By experiment, one obtains for Ag2CrO4 (Pnma, orthorhombic) a density of 5.625 g/cm³.
Measurements on MnCrF5 (orthorhombic) yield a density of 3.73 g/cm³.
By experiment, one obtains for Bi0.8Ho0.2FeO3 (ceramic, X-ray density, nominal composition, minor impurity phases present) a density of 8.19 g/cm³.
Measurements on Fe3O4 (magnetite, spinel, 298 K) yield a density of 5.206 g/cm³.
By experiment, one obtains for Al8Fe2Si (P63/mmc, α, hexagonal) a density of 3.58 g/cm³.
By experiment, one obtains for ZnAl2O4 (Fd-3m, gahnite) a density of 4.62 g/cm³.
By experiment, one obtains for K4MnCl6 (chloromanganokalite) a density of 2.3 g/cm³.
Measurements on In2.1Pb4Bi3.9Se13 (calculated from X-ray cell) yield a density of 7.626 g/cm³.
Measurements on CaHCl (P4/nmm, PbClF type, 298 K) yield a density of 2.45 g/cm³.
Measurements on Fe3O4 (spinel) yield a density of 5.24 g/cm³.
By experiment, one obtains for YbCl2 (Pbca, SrI2 type, 298 K) a density of 5.272 g/cm³.
Measurements on Ni2Si (290 K) yield a density of 7.2 g/cm³.